Values from experiment

| composition | melting point [°C], lab-measured |
|---|---|
| Ga3As2S3Te3 (incongruent) | 830 |
| PtTa (incongruent) | 1800 |